Experimental results

According to lab measurements, Ca2Al2SiO7 (gehlenite) has a volume thermal expansion coefficient of 25.5 10⁻⁶/K.
According to lab measurements, LiCl (195 to 273 K) has a volume thermal expansion coefficient of 122 10⁻⁶/K.
According to lab measurements, Mg0.9Fe0.1SiO3 (perovskite, 150 to 373 K) has a volume thermal expansion coefficient of 19 10⁻⁶/K.
According to lab measurements, AgBr has a volume thermal expansion coefficient of 104 10⁻⁶/K.
In the laboratory, CaSiO3 (pseudo-wollastonite, 673 K) shows a volume thermal expansion coefficient of 32 10⁻⁶/K.
In the laboratory, Ag (293 K) shows a volume thermal expansion coefficient of 56 10⁻⁶/K.
According to lab measurements, Al2O3 (corundum) has a volume thermal expansion coefficient of 26.1 10⁻⁶/K.
In the laboratory, As2O3 (from density, relative to 0 C, 273 to 323 K) shows a volume thermal expansion coefficient of 120 10⁻⁶/K.
According to lab measurements, FeSb2 (read from graph, 300 K) has a volume thermal expansion coefficient of 61 10⁻⁶/K.
According to lab measurements, MgAl2O4 (298 K) has a volume thermal expansion coefficient of 19 10⁻⁶/K.
In the laboratory, CrO3 (mean over range, 195 to 298 K) shows a volume thermal expansion coefficient of 170 10⁻⁶/K.
In the laboratory, Al2O3 (R-3c, corundum, 1800 K) shows a volume thermal expansion coefficient of 32.52 10⁻⁶/K.